- Be (hexagonal, 298 K): unit cell (measured) a = 2.286 Å, c = 3.583 Å
- SiC (87R): unit cell (measured) a = 3.079 Å, c = 219.1 Å